CoSb3 (skutterudite, 298 K) by measurement -> unit cell a = 9.037 Å
Ni12P5 (I4/m, powder, LT, Ni12P5 type, 298 K) by measurement -> unit cell a = 8.647 Å
Al7Cu16Zr6H8.2 (Fm-3m, powder, Cu16Mg6Si7 type) by measurement -> unit cell a = 12.058 Å
Tb (α', orthorhombic, 220 K) by measurement -> unit cell a = 3.605 Å, b = 6.244 Å, c = 5.706 Å
Rb7Pu6F31 (R-3, Na7Zr6F31 type) by measurement -> unit cell a = 15.21 Å, c = 10.61 Å
CaSiN2 (F23, powder, cubic) by measurement -> unit cell a = 14.881 Å
PbSe (300 K) by measurement -> unit cell a = 6.15 Å
Ba(Sr0.33Ta0.67)O3 (hexagonal ordered Ba(Sr0.33Ta0.67)O3 type) by measurement -> unit cell a = 5.95 Å, c = 7.47 Å